Values from experiment

Measurements on LiAlO2 (tetragonal) yield a unit cell of a = 5.17 Å, c = 6.261 Å.